Values from experiment

- C (film, diamond, 273 to 673 K): linear thermal expansion coefficient (lab-measured) 2.8 10⁻⁶/K
- W (approximate, 293 K): linear thermal expansion coefficient (lab-measured) 4 10⁻⁶/K
- GaN (P63mc, wurtzite, mean coefficient, bulk crystal, along c): linear thermal expansion coefficient (lab-measured) 4.03 10⁻⁶/K
- SiO2 (amorphous, film, thermal oxide): linear thermal expansion coefficient (lab-measured) 0.7 10⁻⁶/K